Values from experiment

## CoHO2 (R-3m, powder, NaHF2 type, X-ray density)
Measured results
density: 4.92 g/cm³

## Yb (α, 293 K)
Measured results
density: 6.98 g/cm³

## CdO (cubic)
Measured results
density: 8.192 g/cm³

## CaHAsO4(H2O)2 (pharmacolite, measured specific gravity)
Measured results
density: 2.725 g/cm³

## SiC (ceramic, hot-pressed)
Measured results
density: 3.217 g/cm³

## CaMnSiO4 (Pnma, glaucochroite (olivine), calculated from X-ray cell)
Measured results
density: 3.465 g/cm³

## GaAs (F-43m, zincblende)
Measured results
density: 5.307 g/cm³

## CrF3 (rhombohedral)
Measured results
density: 3.8 g/cm³

## NiSO4(H2O)6 (retgersite (α))
Measured results
density: 2.076 g/cm³

## Ag3SbS3 (pyrargyrite, given as specific gravity)
Measured results
density: 5.8 g/cm³

## Ba(ClO3)2(H2O) (listed as specific gravity)
Measured results
density: 3.179 g/cm³

## Ca5Si2O7(CO3)2 (tilleyite)
Measured results
density: 2.84 g/cm³

## AuCN
Measured results
density: 7.122 g/cm³

## Zr2TlC (211 MAX phase, theoretical density from lattice parameters)
Measured results
density: 9.17 g/cm³

## TaC
Measured results
density: 14.47 g/cm³

## CuGd3SnS7 (hexagonal)
Measured results
density: 5.69 g/cm³